Measured properties

CoCl2 (hexagonal, 298 K) | experimental | formation enthalpy -325.5 kJ/mol
HgS (red, 298 K) | experimental | formation enthalpy -58.24 kJ/mol
TmI3 (298 K) | experimental | formation enthalpy -575 kJ/mol
MgSO4(H2O)4 (P21/c, starkeyite, 298 K) | experimental | formation enthalpy -2496.6 kJ/mol
Fe3Se4 | experimental | formation enthalpy -212.2 kJ/mol
Te3Cl2 (298.15 K) | experimental | formation enthalpy -154.14 kJ/mol
FeCO3 (R-3c, siderite, 298.15 K) | experimental | formation enthalpy -745.6 kJ/mol
CdO (cubic, 293 K) | experimental | formation enthalpy -254.6 kJ/mol
TiSe (provisional value, uncertainty 42 kJ/mol, phase homogeneity range uncertain, 298.15 K) | experimental | formation enthalpy -222 kJ/mol
Fe2O3 (298 K) | experimental | formation enthalpy -821.36 kJ/mol
ZrN (fcc metal lattice, 298 K) | experimental | formation enthalpy -365.3 kJ/mol
MoO2 (298 K) | experimental | formation enthalpy -544 kJ/mol
LaCu5 (298 K) | experimental | formation enthalpy -75.7 kJ/mol
H3PO4 (298 K) | experimental | formation enthalpy -1283.7 kJ/mol
SrMoO4 | experimental | formation enthalpy -1544 kJ/mol
MgSO4 (298 K) | experimental | formation enthalpy -1278 kJ/mol